Reported measurements

composition	longitudinal speed of sound (experimental) [km/s]
Y3Fe5O12 (garnet, along [110], 298 K)	7.172
Al2O3 (298 K)	10.85
Al2O3 (sapphire)	11.2
Nb3Al (polycrystal, 4.2 K)	5.64
MgO (along [111], 293 K)	9.89
Fe3Al2Si3O12 (Ia-3d, almandine, Voigt-Reuss-Hill average, 298 K)	8.42
EuF2 (Fm-3m, fluorite, Hill average, 300 K)	4.085
NaCl (Fm-3m, rock salt, Hill average from single-crystal constants, 300 K)	4.555
Nb (polycrystal, 293 K)	4.92
NaI (298 K)	2.72
Mg0.75Fe0.36Al1.90O4 (Fd-3m, spinel, along [001])	8.393
Al2SiO5 (Pnma, sillimanite, Hill average from single-crystal elastic constants, 298 K)	9.543